Laboratory data

By experiment, one obtains for BN (P63/mmc, hexagonal, optical spectra) an optical gap of 5.89 eV. Measurements on YMnO3 (film, hexagonal, film on Si; second absorption edge at 1.35 eV) yield an optical gap of 1.55 eV. By experiment, one obtains for As2S3 (amorphous, film, approximate value) an optical gap of 2.4 eV. Measurements on Fe2O3 (film, α (hematite), approximate, PEALD film, Tauc analysis) yield an optical gap of 2.09 eV.